composition & method & refractive index \\
\hline
(ZrO2)0.9(Y2O3)0.1 (at 633 nm, cubic) & experiment & 2.173 \\
CdSe (at 1000 nm) & experiment & 2.55 \\